{"formula": "C (Fd-3m, diamond, 298 K)", "source": "lab-measured", "standard entropy [J/(mol K)]": 2.36}